NiNb3S6 is a metal ($E_g$ = 0 eV). For Nb4Sn, the band gap is zero.